Reported measurements

By experiment, one obtains for CaF2 (Fm-3m, fluorite) a unit cell of a = 5.462 Å.
By experiment, one obtains for Gd2(MoO4)3 (orthorhombic) a unit cell of a = 10.386 Å, b = 10.419 Å, c = 10.7 Å.
By experiment, one obtains for NaB(OH)4 (P21/a setting) a unit cell of a = 5.886 Å, b = 10.566 Å, c = 6.146 Å.
By experiment, one obtains for Rb2Cd2(SO4)3 (III, 83 K) a unit cell of a = 10.339 Å, b = 10.333 Å, c = 10.338 Å.